EuRu4Sb12 has no bandgap: it is a metal. Pb2Ru2O6.5 has a bandgap of 0 eV. It is a metal.